Reported measurements

formula	unit cell (measured)
Ca(H2PO2)2 (monoclinic)	a = 15.106 Å, b = 5.672 Å, c = 6.668 Å
TaC0.71 (Fm-3m, B1 (NaCl))	a = 4.406 Å
La3Co (D0_11)	a = 7.277 Å, b = 10.02 Å, c = 6.575 Å
Ti3B4 (Ta3B4 type)	b = 13.72 Å
ZrV0.5Co1.5 (P63/mmc, MgZn2 type)	a = 4.982 Å, c = 8.114 Å
Cs2SnCl6 (J1_1 (K2PtCl6 type))	a = 10.35 Å
TlBa2CaCu2O7 (P4/mmm, tetragonal)	a = 3.847 Å, c = 12.771 Å
NaBe4SbO7 (E9_2)	a = 5.43 Å, c = 8.85 Å
Li2B4O7 (I41cd, diomignite, natural mineral)	a = 9.47 Å, c = 10.279 Å
Kr (Fm-3m, fcc)	a = 5.69 Å
IrB1.35 (IrB1.35 type, monoclinic)	a = 10.525 Å, b = 2.91 Å, c = 6.099 Å
Ca3.7K0.13Na1.3Al8.9Si27.1O72(H2O)24.8 (heulandite, natural sample)	a = 17.671 Å, b = 17.875 Å, c = 7.412 Å
ZnP2 (red tetragonal)	a = 5.08 Å, c = 18.59 Å
KTaO3 (Pm-3m, cubic perovskite, 753 K)	a = 4.003 Å
Si3N4 (β)	a = 7.595 Å
Tl4Ge4Se10 (Tl4Ge4S10 type)	a = 15.602 Å, b = 15.549 Å, c = 9.052 Å